Some typical values of the band gap are 1.78 eV for CsInSn2Se6, 1.78 eV for CsCdInTe3, 0.36 eV for indium(III) arsenide, 2.47 eV for CsInSn2S6, 0 eV for UPd2In and 0 eV for AuIn.